Values from experiment

Experiments find that InSb (highest reported, 300 K) has a hole mobility of 1250 cm²/(V s).

Experiments find that CeFe3CoSb12 (Im-3, polycrystal, 4.4e+21 carriers per cm³, filled skutterudite, p-type, 98% dense, Hall, 298 K) has a hole mobility of 1.7 cm²/(V s).

Experiment gives AgBr (photoexcited carriers, impurity-limited, sample dependent, cyclotron resonance, 4.2 K) a hole mobility of 100000 cm²/(V s).

Experiments find that CdAs2 (300 K) has a hole mobility of 100 cm²/(V s).

Experiment gives Se (trigonal) a hole mobility of 40 cm²/(V s).

Experiments find that C (diamond, 298 K) has a hole mobility of 1300 cm²/(V s).

Experiments find that PbTe (298 K) has a hole mobility of 750 cm²/(V s).

Experiment gives Ge (approximate, 298 K) a hole mobility of 1800 cm²/(V s).

Experiments find that AlSb (F-43m, zincblende, 300 K) has a hole mobility of 400 cm²/(V s).

Experiments find that Bi2Te3 (298 K) has a hole mobility of 510 cm²/(V s).

Experiment gives GaSe (hexagonal, Bridgman-grown, along c) a hole mobility of 215 cm²/(V s).

Experiments find that Si0.92Ge0.08 (film, p-type, acceptors 2.75e19 cm-3, strained on Si, MBE, in-plane, drift, 300 K) has a hole mobility of 45 cm²/(V s).

Experiment gives Si (low-doped p-type, 298 K) a hole mobility of 450 cm²/(V s).

Experiment gives PtSb2 (p-type, Hall, 77 K) a hole mobility of 1540 cm²/(V s).

Experiment gives PbTe (Fm-3m, halite, 298 K) a hole mobility of 750 cm²/(V s).

Experiments find that IrSb3 (2e+19 carriers per cm³, p-type, 300 K) has a hole mobility of 1000 cm²/(V s).